Experimental results

| formula | superconducting temperature [K], lab-measured |
|---|---|
| B2LuOs3 (hP6 (CaCu5)) | 4.62 |
| Nb37Ti63 | 9.08 |
| ErBa2Cu3O7 (approximate) | 90 |
| YBa2Cu3O7 (ceramic, zero resistance, sintered) | 91.3 |
| HgBa2Ca4Cu5O12 (Hg-1245, onset, annealed in oxygen flow at 300 C, underdoped) | 106 |
| SnMo6S6Se2 | 6.5 |
| Sn0.7Mo3Se4 (upper end of transition, lower end 4.74 K) | 4.85 |
| Pd2.2S (Pd16S7 type) | 1.63 |
| GeTe (1.2e+21 carriers per cm³, approximate, p-type) | 0.4 |
| LaPt2Si2 (P4/nmm, polycrystal, CaBe2Ge2 type, approximate) | 1.8 |
| Cs2RbC60 (fcc, diamagnetic onset) | 33 |
| NbReSi | 5.1 |
| FeSe (bulk) | 8.5 |
| Sr0.5Sm0.5FeAsF | 56 |
| Nb35Ta35Hf10Ti10Zr10 (Im-3m, film, bcc, 100 nm thick) | 2.69 |
| PbSr2Ca2Cu3O9 (Pb-1223, highest reported, nominal oxygen content) | 122 |